It takes 1.68 eV to lift an electron across the band gap of dimagnesium nickel tetrahydride (Mg₂NiH₄).

Magnesium germanium diphosphide (MgGeP₂) is known to have a band gap of around 2.0 eV.

What is the band gap of MgZn? It has none, as it is a metal.

It takes 2.5 eV to lift an electron across the band gap of MgYb₂S₄.